Reported measurements

In the laboratory, KF (for K-F) shows a bond length of 2.679 Å.

In the laboratory, MgSO4(H2O)4 (water-sulfate bond with O...O 2.73 A, for O-H) shows a bond length of 0.98 Å.

In the laboratory, Na2SO4 (Fddd, thenardite, for S-O) shows a bond length of 1.477 Å.

According to lab measurements, CdS (tetrahedrally coordinated structure, for Cd-S) has a bond length of 2.52 Å.

In the laboratory, RuP4 (P-1, triclinic, average, P atoms with two P neighbours, for P-P) shows a bond length of 2.198 Å.

In the laboratory, Ca7Si16O38(OH)2 (K-phase, average over Ca coordination polyhedra, for Ca-O) shows a bond length of 2.427 Å.

In the laboratory, Nd2WO6 (C2/c, monoclinic, scheelite-related, shortest of several, for W-O) shows a bond length of 1.77 Å.

According to lab measurements, NiO (for Ni-O) has a bond length of 2.09 Å.

According to lab measurements, KMnCl3(H2O)2 (shortest Mn-O(water) distance, for Mn-O) has a bond length of 2.182 Å.

In the laboratory, NaCrSi2O6 (ureyite (clinopyroxene), mean of 8 bonds, M2 site, for Na-O) shows a bond length of 2.489 Å.

In the laboratory, CaH2 (PbCl2 type, mean over 9 neighbours, for Ca-H) shows a bond length of 2.41 Å.

According to lab measurements, As (R-3m, A7, intra-layer, for As-As) has a bond length of 2.516 Å.

In the laboratory, YBa2Cu3O6.64 (Pmmm, orthorhombic, Ba-O(1) bond, for Ba-O) shows a bond length of 2.748 Å.

In the laboratory, MoCl5 (C2/m, NbCl5 type, bridging Cl, for Mo-Cl) shows a bond length of 2.53 Å.

According to lab measurements, CoP3 (Im-3, skutterudite, shorter edge of anion ring, for P-P, 298 K) has a bond length of 2.24 Å.

In the laboratory, Mg2SiO4 (Pnma, olivine (α), average over polyhedra, for Mg-O, 298 K) shows a bond length of 2.112 Å.